Laboratory data

When La0.67Ba0.22Sr0.11Mn0.9Fe0.1O3 (Pnma, polycrystal) is measured, the magnetic order is ferromagnetic. When BiFeO3 (rhombohedral, G-type) is measured, the magnetic order is antiferromagnetic. Researchers measured NiSeO4 (Cmcm, orthorhombic) and found that its magnetic order is antiferromagnetic. When CaMnO3 (spin-canted) is measured, the magnetic order is antiferromagnetic. When GdMn2 is measured, the magnetic order is antiferromagnetic. Researchers measured Er1.2Mo6S8 and found that its magnetic order is antiferromagnetic. When Mn3Sn (P63/mmc, hexagonal, noncollinear) is measured, the magnetic order is antiferromagnetic. When RbFeBr3 (P63cm, KNiCl3 type, triangular spin structure below 2.0 K) is measured, the magnetic order is antiferromagnetic. Researchers measured PrBa2Cu3O7 (Pr sublattice) and found that its magnetic order is antiferromagnetic. Researchers measured LuFe4B and found that its magnetic order is ferromagnetic. When CeAl3 is measured, the magnetic order is antiferromagnetic. When Y3Co3Ni10B2 is measured, the magnetic order is ferromagnetic. When Fe3BO6 (canted spins, weak ferromagnetism) is measured, the magnetic order is antiferromagnetic. When Pr0.67Ba0.22Sr0.11MnO3 (Pnma, orthorhombic perovskite) is measured, the magnetic order is ferromagnetic. When Fe80B20 (amorphous, metallic glass ribbon) is measured, the magnetic order is ferromagnetic. Researchers measured GdRh2 (Laves phase) and found that its magnetic order is ferromagnetic. When PrMnO3.017 (powder, with weak ferromagnetic moment) is measured, the magnetic order is antiferromagnetic. Researchers measured Cd0.99Cr0.01Te (F-43m, film, zinc-blende, 2 K) and found that its magnetic order is ferromagnetic. Researchers measured La0.67Sr0.33CoO3 and found that its magnetic order is ferromagnetic. When CoUO4 (Imma, orthorhombic Ibmm) is measured, the magnetic order is antiferromagnetic. Researchers measured EuTiO2.7H0.3 (cubic perovskite) and found that its magnetic order is ferromagnetic. When HoCu2Si2 is measured, the magnetic order is antiferromagnetic. When V7O13 (below 43 K, from magnetisation curve) is measured, the magnetic order is antiferromagnetic. When Cr (bulk metal, spin-density wave) is measured, the magnetic order is antiferromagnetic.